Measured properties

composition	linear thermal expansion coefficient (measured) [10⁻⁶/K]
ZrSiO4 (I41/amd, zircon, in the basal plane, 313 K)	2.33
Mg (P63/mmc, hcp, in the basal plane, 323 to 473 K)	27.7
U (along c, 298 to 923 K)	34.2
AlP (F-43m, zinc blende)	4.5
Ir0.616Rh0.384 (polycrystal, 25 wt% Rh, 403 K)	7.63
Al6Si2O13 (mullite, approximate)	5.6
ZnS (CVD, 373 K)	7.3
Nd (polycrystal, α, 298 K)	9.6
Al2O3 (approximate design value)	8
Cu (293 to 373 K)	16.86
YbB6 (true coefficient, from linear fit in T over 273-973 K, 473 K)	6.45
Zn (polycrystal, hot-rolled, along the rolling grain, 293 to 373 K)	32.5
Si3N4 (ceramic, α, mean up to this temperature)	2.1
In3Yb (293 K)	26.8
Al2O3 (ceramic, mean up to the stated temperature)	8.5
NaCl (halite, 273 K)	40.3